Laboratory data

By experiment, one obtains for BaI2(H2O)6 (P-3) a unit cell of a = 8.9 Å, c = 4.6 Å.
Measurements on La (α hcp) yield a unit cell of a = 3.77 Å, c = 12.16 Å.